Measured properties

Measurements on ZrN (100 g load, approximate) yield a Knoop hardness of 1500 kgf/mm².
Measurements on SiC (ceramic, self-bonded, almost zero porosity) yield a Knoop hardness of 2740 kgf/mm².
Measurements on KBr (200 g load, along [100]) yield a Knoop hardness of 7 kgf/mm².
Measurements on SiO2 (quartz) yield a Knoop hardness of 850 kgf/mm².